Measured properties

formula & method & refractive index \\
\hline
Na3CaPSiO7 (P2/c, at 589 nm, clinophosinaite, greatest principal value) & experiment & 1.567 \\
FeAsO4(H2O)2 (at 589 nm, scorodite) & experiment & 1.765 \\
CuAs2O4 (P42/mbc, at 589 nm, trippkeite, along c) & experiment & 2.12 \\
Al (at 281.8 nm) & experiment & 0.244 \\
Cu4Zn8(TeO3)3(OH)18 (P6322, at 589 nm, quetzalcoatlite, along c) & experiment & 1.74 \\
K3Rh(SO3)3(NH3)3(H2O)6 (at 589 nm, in the basal plane) & experiment & 1.597 \\
KMgSO4Cl(H2O)3 (at 589 nm, kainite, middle principal value) & experiment & 1.505 \\
RbIn(SO4)2(H2O)12 (at 656.3 nm, alum) & experiment & 1.4613 \\
Hg(ClO4)2(H2O)6 (at 589 nm, least principal value) & experiment & 1.509 \\
AlO(OH) (at 589 nm, diaspore) & experiment & 1.75 \\
NiSO4(H2O)6 (at 589 nm, tetragonal, relative to air, along c) & experiment & 1.486 \\
(NH4)2B10O16(H2O)5 (at 589 nm, ammonioborite, least principal value) & experiment & 1.47 \\
CaHBO3 (at 589 nm, sibirskite, greatest principal value) & experiment & 1.658 \\
ZnSe (at 1725 nm) & experiment & 2.45 \\
BaSO4 (at 589 nm, mean index, filler) & experiment & 1.64 \\
Cr2O3 (at 589 nm, hexagonal, middle principal value) & experiment & 2.49 \\